Values from experiment

Experiments find that Cd3Cr2(SiO4)3 (Ia-3d, garnet) has a unit cell of a = 11.999 Å.
Experiment gives Pd (Fm-3m, fcc) a unit cell of a = 3.891 Å.